Measured properties

composition	density (measured) [g/cm³]
Se (red, monoclinic α, 293 K)	4.48
BaSO4 (Pnma, barite)	4.51
V2AlC (211 MAX phase, theoretical density from lattice parameters)	4.87
Li4SiO4 (298 K)	2.39